Experimental results

Measurements on Ba2Ge2S6 (monoclinic) yield a unit cell of a = 15.372 Å, b = 5.761 Å, c = 13.42 Å.
Measurements on PdAl (Pm-3m, CsCl type, phase stable above 1128 K) yield a unit cell of a = 3.049 Å.
Measurements on GeSb4Te4 (trigonal) yield a unit cell of a = 4.247 Å, c = 17.483 Å.
Measurements on Mg2B2O5 (suanite) yield a unit cell of a = 12.31 Å, b = 3.12 Å, c = 9.2 Å.
Measurements on Ga2O3 (ε, pseudo-hexagonal cell approximating orthorhombic structure) yield a unit cell of a = 2.904 Å.
By experiment, one obtains for V (Im-3m, bcc, sheet from iodide process) a unit cell of a = 3.025 Å.
By experiment, one obtains for SiO2 (β-quartz) a unit cell of a = 5.02 Å, c = 5.48 Å.
By experiment, one obtains for (NH4)3PbCl5 (brontesite) a unit cell of a = 8.435 Å, b = 15.773 Å, c = 8.445 Å.